Values from experiment

Co (saturation flux density) by measurement -> saturation magnetisation 1.7 T
Ni (saturation polarisation) by measurement -> saturation magnetisation 0.64 T
La2Fe14B (4.2 K) by measurement -> saturation magnetisation 1.5 T
Y1.2Ca0.75Sm0.3Tm0.75Fe4.25Ge0.75O12 (film, garnet, 0.87 um LPE film on Gd3Ga5O12, nominal rare-earth content from melt) by measurement -> saturation magnetisation 0.047 T
Ni45Co5Mn40Sn10 (Fm-3m, L2_1 austenite, austenite phase, above martensitic transformation) by measurement -> saturation magnetisation 1.5 T
Gd1.5Eu1.5Fe4.5Al0.5O12 (film) by measurement -> saturation magnetisation 0.022 T
(MnO)60(Fe2O3)40 (polycrystal) by measurement -> saturation magnetisation 0.39 T
Fe0.717Al0.283 (84Fe-16Al by weight) by measurement -> saturation magnetisation 0.8 T
Co40Fe60 (film, electrodeposited with 3 g/L reducer additive, unannealed, under 0.8% boron) by measurement -> saturation magnetisation 2.5 T
Co0.81Cr0.19 (P63/mmc, film, hcp, sputtered, 110 nm thick, on Si, 298 K) by measurement -> saturation magnetisation 0.59 T
Tb3Fe5O12 (garnet, 295 K) by measurement -> saturation magnetisation 0.02 T
Fe0.933Al0.067 (slow-cooled to room temperature) by measurement -> saturation magnetisation 2 T
MgFe2O4 (spinel, 300 K) by measurement -> saturation magnetisation 0.15 T
Fe72Co8Si5B15 (amorphous) by measurement -> saturation magnetisation 1.7 T
Ni by measurement -> saturation magnetisation 0.59 T
Ni (Fm-3m, film, fcc, typical value, oblique incidence evaporated) by measurement -> saturation magnetisation 0.5 T
Fe3Sn (300 K) by measurement -> saturation magnetisation 1.5 T
Fe0.942Si0.058 (grain-oriented) by measurement -> saturation magnetisation 2 T
Co (0 K) by measurement -> saturation magnetisation 1.8 T
Fe3C by measurement -> saturation magnetisation 1.5 T
Fe0.942Si0.058 (silicon steel, 3 wt% Si) by measurement -> saturation magnetisation 2 T
MnBi (high-temperature phase, quenched) by measurement -> saturation magnetisation 0.55 T
GdCl3 (maximum (low-temperature limit) value) by measurement -> saturation magnetisation 0.84 T
Co (P63/mmc, hcp) by measurement -> saturation magnetisation 1.8 T